Values from experiment

Measurements on MgCl2(H2O)6 (293 to 298 K) yield a density of 1.58 g/cm³.
By experiment, one obtains for BaSi2O5 (given as specific gravity) a density of 3.73 g/cm³.
Measurements on Fe(OH)3 (monoclinic, 298 K) yield a density of 3.12 g/cm³.
Measurements on MgSO4(H2O)4 (starkeyite) yield a density of 2.007 g/cm³.
Measurements on CdI2 (α) yield a density of 5.67 g/cm³.
Measurements on Ca(BiO)2(CO3)2 (I4/mmm, beyerite) yield a density of 6.56 g/cm³.
Measurements on CaSO4(H2O)2 (specific gravity relative to water) yield a density of 2.33 g/cm³.
Measurements on ZrSiO4 (zircon, blue and colorless gem zircon) yield a density of 4.7 g/cm³.
By experiment, one obtains for AlN (hexagonal, 293 K) a density of 3.25 g/cm³.
Measurements on SiC (discontinuous crystalline fibre, 0.2 um diameter) yield a density of 3.2 g/cm³.
Measurements on Mg (923 K) yield a density of 1.6468 g/cm³.
By experiment, one obtains for BeO (298 K) a density of 3.008 g/cm³.